Ba2CuF6 | experimental | unit cell a = 4.163 Å, b = 4.163 Å, c = 15.85 Å
ZrRh (Pm-3m, CsCl-type, high-temperature form) | experimental | unit cell a = 3.255 Å
LuGaCuO4 (R-3m, (1,1)-type) | experimental | unit cell c = 24.28 Å
ZnF2 (P42/mnm, rutile) | experimental | unit cell a = 4.7 Å, c = 3.13 Å
Sm2O3 (rare earth C) | experimental | unit cell a = 10.93 Å
Li2Ca2Ta3O10 (I4/mmm, Ruddlesden-Popper n = 3) | experimental | unit cell a = 3.893 Å, c = 26.591 Å
Re2O7 (383 K) | experimental | unit cell a = 12.52 Å, b = 15.25 Å, c = 5.45 Å
Ca2.4Sr0.6Co4O9 (ceramic, misfit-layered cobaltite, rock-salt sublattice of misfit structure, oxygen content 9+delta) | experimental | unit cell b = 4.636 Å
SrPb3 (L1_0) | experimental | unit cell a = 4.965 Å, c = 5.024 Å
YBa2Cu2.01Co0.99O7.20 (tetragonal 1-2-3) | experimental | unit cell a = 3.89 Å, c = 11.66 Å
Sb (grey, rhombohedral) | experimental | unit cell a = 4.308 Å
Sr(Ca0.33Sb0.67)O3 ((NH4)3FeF6 type ordered perovskite) | experimental | unit cell a = 8.17 Å